Experiment gives SmFe11Ti (298 K) a magnetic anisotropy constant of 4.8 MJ/m³.
Experiments find that FePd (P4/mmm, L1_0, K1) has a magnetic anisotropy constant of 1.8 MJ/m³.
Experiments find that Ni0.80Fe0.20 (298 K) has a magnetic anisotropy constant of -0.002 MJ/m³.
Experiment gives Bi0.4Ca2.6Fe3.45V1.3In0.25O12 (garnet, 293 K) a magnetic anisotropy constant of -3.5e-05 MJ/m³.
Experiment gives SrFe12O19 (P63/mmc, magnetoplumbite (M-type), 298 K) a magnetic anisotropy constant of 0.36 MJ/m³.
Experiment gives SmCo2.5Ni2.5 (uniaxial Ku1, 4.2 K) a magnetic anisotropy constant of 29.4 MJ/m³.
Experiment gives PtCo (P4/mmm, film, CuAu(I) type, net perpendicular Ku, epitaxial (001) film, annealed multilayer, along c) a magnetic anisotropy constant of 1.9 MJ/m³.
Experiment gives SmFe11Ti (I4/mmm, ThMn12 type, 298 K) a magnetic anisotropy constant of 4.8 MJ/m³.
Experiment gives BaFe12O19 (P63/mmc, magnetoplumbite, uniaxial, c-axis easy, 298 K) a magnetic anisotropy constant of 0.33 MJ/m³.
Experiments find that Y2Fe17C3 has a magnetic anisotropy constant of -0.3 MJ/m³.
Experiments find that Fe0.861Si0.139 (K1, 298 K) has a magnetic anisotropy constant of 0.017 MJ/m³.
Experiments find that Fe0.45Pd0.55 (P4/mmm, L1_0, uniaxial Ku, ordered, approximate, 4.2 K) has a magnetic anisotropy constant of 1.7 MJ/m³.
Experiment gives Li0.5Fe2.5O4 (inverse spinel, ordered, 298 K) a magnetic anisotropy constant of -0.0083 MJ/m³.
Experiment gives Th2Co17 (298 K) a magnetic anisotropy constant of -0.53 MJ/m³.
Experiments find that Tm3Fe5O12 (298 K) has a magnetic anisotropy constant of -0.0011 MJ/m³.
Experiments find that Ni0.95Fe2.05O4 (cubic ferrite, 293 K) has a magnetic anisotropy constant of -0.0068 MJ/m³.